| composition | saturation magnetisation [T], measured |
|---|---|
| Ni0.732Fe0.118Cu0.131Mo0.019 | 0.6 |
| CrI3 (1.5 K) | 0.27 |
| Fe2.4Ti0.6O4 (inverse spinel, 298 K) | 0.16 |
| Ni0.6Zn0.4Mn0.2Fe1.8O4 (saturation 4piMs of ferrite sample) | 0.38 |